Experiment gives Cr2S3 a Néel temperature of 122 K.
Experiments find that EuCl2 has a Néel temperature of 1.1 K.
Experiments find that LaFe12B6 has a Néel temperature of 36 K.
Experiment gives Fe70Ru30 (P63/mmc, ε (hcp)) a Néel temperature of 60 K.
Experiments find that ThMn2 has a Néel temperature of 115 K.
Experiment gives CoO (fcc) a Néel temperature of 291 K.
Experiments find that La2CuO4 (undoped, approximate) has a Néel temperature of 340 K.
Experiments find that Ba3NbFe3Si2O14 (langasite) has a Néel temperature of 26 K.
Experiments find that CoO (bulk) has a Néel temperature of 291 K.
Experiments find that HoVO3 (V sublattice ordering) has a Néel temperature of 108 K.
Experiments find that Tb0.9Ho0.1 (onset of helical order) has a Néel temperature of 221 K.
Experiment gives CrVO4 a Néel temperature of 50 K.